formula	density (experimental) [g/cm³]
WS2 (β (hexagonal))	7.73
Ca3V8O22(H2O)15 (sherwoodite, X-ray density from cell)	2.86
BiSe (hexagonal)	8.4
CaV2P2O10(H2O)5 (sincosite)	2.84